Reported measurements

## LiF (at 589 nm, at sodium D line, not extrapolated to infinite wavelength)
Experimental results
electronic permittivity: 1.9

## BN (cubic, 300 K)
Experimental results
electronic permittivity: 4.5